Measured properties

Experiments find that (ZrO2)0.97(Y2O3)0.03 (P42/nmc, ceramic, tetragonal, over 99% dense, sintered at 1450 C) has a density of 6.06 g/cm³.

Experiment gives CaSe (cubic, 298 K) a density of 3.8 g/cm³.

Experiments find that C60 (Immm, polycrystal, 3D-polymerized body-centred orthorhombic, phase C, quenched from 13 GPa, 670 K) has a density of 2.25 g/cm³.

Experiment gives Be (hexagonal, theoretical (X-ray) density, 298 K) a density of 1.848 g/cm³.

Experiments find that BaMn2Fe16O27 (W-type, X-ray density) has a density of 5.31 g/cm³.

Experiment gives TiN (Fm-3m, osbornite (halite group)) a density of 5.25 g/cm³.

Experiment gives HfO2 (tetragonal) a density of 10 g/cm³.

Experiments find that Mn3Al2Si3O12 (spessartine) has a density of 4.19 g/cm³.

Experiment gives Dy2(SO4)3(H2O)8 (monoclinic) a density of 3.11 g/cm³.

Experiment gives Si3N4 (ceramic, hot isostatically pressed) a density of 3.2 g/cm³.

Experiment gives Ag0.597Pd0.403 (40 wt% Pd) a density of 11.1 g/cm³.

Experiment gives Ca2Al0.552Fe1.448O5 (Ima2, X-ray density) a density of 3.867 g/cm³.

Experiment gives PbCO3 (cerussite) a density of 6.582 g/cm³.

Experiment gives Li2Cr2O7(H2O)2 (C2/c) a density of 2.27 g/cm³.

Experiment gives Ga (Cmce, orthorhombic, 293 K) a density of 5.907 g/cm³.

Experiments find that Cd2Ge7O16 (P-4b2) has a density of 5.6 g/cm³.

Experiments find that GdCo5 has a density of 8.86 g/cm³.

Experiments find that Fe3O4 (magnetite, given as specific gravity) has a density of 5 g/cm³.

Experiments find that Al2O3 (R-3c, corundum) has a density of 4.04 g/cm³.

Experiment gives Au (cast) a density of 19.32 g/cm³.

Experiments find that ZnPtCl6(H2O)6 (trigonal, 285 K) has a density of 2.717 g/cm³.

Experiments find that BaCrO4 (orthorhombic, 288 K) has a density of 4.498 g/cm³.

Experiment gives Ca12Mg4Al(SiO4)4(BO3)3(CO3)5(H2O) (harkerite) a density of 2.96 g/cm³.

Experiments find that FeCO3 (R-3c, siderite, from specific gravity) has a density of 3.96 g/cm³.